{"formula": "Ga2O3 (film, β, E2 trap, tentatively assigned to Fe on Ga site, for Fe)", "source": "measured", "defect level below the conduction band [eV]": 0.8}